Values from experiment

compound & method & static permittivity \\
\hline
PbZr0.45Ti0.55O3 (film, epitaxial (001) sputtered film on Pt/MgO, along c) & experiment & 400 \\
SiO2 (quartz, at about 100 Hz, in the basal plane) & experiment & 4.69 \\
Ba0.85Ca0.15Ti0.9Zr0.1O3 (ceramic, rhombohedral-orthorhombic-tetragonal phase boundary, 298 K) & experiment & 3000 \\
PbTe (n-type, about 1e17 to 1e18 cm-3, 80 K) & experiment & 900 \\
Li2Ti0.85(Al0.5Nb0.5)0.15O3 (ceramic, at microwave frequency) & experiment & 21.2 \\
S (orthorhombic, static (infinite wavelength), along b) & experiment & 3.97 \\
Al6Si2O13 (ceramic, mullite, at 1 MHz, 298 K) & experiment & 5.8 \\
TiO2 (ceramic, microwave frequency) & experiment & 104 \\
CaSO4(H2O)2 (powder, gypsum, 60 Hz, 250 mesh powder in liquid) & experiment & 6.83 \\
CaCO3 (aragonite, along c) & experiment & 6.011 \\
Pb0.16La0.56Mg0.5W0.5O3 (perovskite, A-site vacancy ordered, at microwave frequency) & experiment & 29 \\
PbTiO3 (ceramic, perovskite, sintered pellet, 95-98% dense, 298 K) & experiment & 234 \\
BaSm1.8La0.2Ti5O14 (ceramic, at microwave frequency) & experiment & 91 \\
KH2PO4 (clamped (constant strain), along c) & experiment & 21.8 \\
Ni3B7O13I (component 11, along a, 260 K) & experiment & 14 \\
Ba60Zn19Nb38Zr3O180 (ceramic, at 7 GHz) & experiment & 42 \\
AgTa0.1Nb0.9O3 (298 K) & experiment & 180 \\
NH4H2AsO4 (along a) & experiment & 75 \\
Gd2O3 (film, approximate, grown by ultrahigh vacuum vapor deposition) & experiment & 14 \\
LaAlO3 (film, approximate, 10 A film deposited by molecular beam) & experiment & 24 \\
BaTiO3 (tetragonal, constant stress, engineered domains, domain size 22 um, along [111], 298 K) & experiment & 2008 \\
PbS (Fm-3m, galena, 77 K) & experiment & 190 \\
SiO2 (quartz, at 1.6 MHz, in the basal plane) & experiment & 4.45 \\
BaTiO3 (tetragonal, at 1 MHz, 348 K) & experiment & 1440 \\
Si (DC) & experiment & 11.9 \\
AgGaTe2 (I-42d, chalcopyrite, along c) & experiment & 14.5 \\
BN (hexagonal, pyrolytic, porosity below 5%) & experiment & 5 \\
Mg3Si4O10(OH)2 (talc, microwave or radio frequency) & experiment & 5 \\
LiBr & experiment & 13.2 \\
Pb0.60Ba0.40Nb2O6 (ceramic, poled piezoelectric ceramic, eps33 along poling axis) & experiment & 1500 \\
Ni3B7O13I (along a, 260 K) & experiment & 14 \\
Al2O3 (ceramic, at microwave frequency) & experiment & 10.1 \\